formula	linear thermal expansion coefficient (experimental) [10⁻⁶/K]
FeTiO3 (R-3, ilmenite, mean up to 1050 C, along a)	10.1